compound	density (measured) [g/cm³]
NaTh(NO3)5(H2O)8.5	2.451
C (graphite, annealed, highly oriented pyrolytic graphite)	2.25
Pu (423 K)	17.8
Mg2Al4Si5O18 (orthorhombic)	2.51